Values from experiment

In the laboratory, FeBr2 (hexagonal, 298 K) shows a formation enthalpy of -248.9 kJ/mol.
According to lab measurements, SiC has a formation enthalpy of -69 kJ/mol.
In the laboratory, AgBr (298 K) shows a formation enthalpy of -101 kJ/mol.
According to lab measurements, Fe2O3 (298 K) has a formation enthalpy of -823 kJ/mol.
According to lab measurements, PbTe (Fm-3m, B1, 298 K) has a formation enthalpy of -73.2 kJ/mol.
In the laboratory, NH4CN (298 K) shows a formation enthalpy of 0.4 kJ/mol.
According to lab measurements, PtS (cooperite, 298.15 K) has a formation enthalpy of -82.43 kJ/mol.
In the laboratory, H3PO4 (298.15 K) shows a formation enthalpy of -1261 kJ/mol.
According to lab measurements, (UO2)3(PO4)2(H2O)6 (298 K) has a formation enthalpy of -7328.4 kJ/mol.
According to lab measurements, CeO2 (298 K) has a formation enthalpy of -1088.7 kJ/mol.
In the laboratory, Fe(OH)2 (precipitate, 298 K) shows a formation enthalpy of -569 kJ/mol.
In the laboratory, CoP (rhomb, 298 K) shows a formation enthalpy of -125.5 kJ/mol.
In the laboratory, RbI (298 K) shows a formation enthalpy of -332 kJ/mol.
According to lab measurements, FeS2 (pyrite) has a formation enthalpy of -178.24 kJ/mol.
According to lab measurements, LiBeF3 has a formation enthalpy of -1632.6 kJ/mol.
According to lab measurements, Co(OH)2 (298 K) has a formation enthalpy of -541.8 kJ/mol.